Laboratory data

By experiment, one obtains for Be (295 K) a resistivity of 3.62 μΩ cm.
Measurements on Ir0.089Pd0.911 (composition converted from weight percent Ir) yield a resistivity of 33.3 μΩ cm.